Experimental results

Experiment gives ZnS (in the basal plane) a hole mass of 0.49 m_e.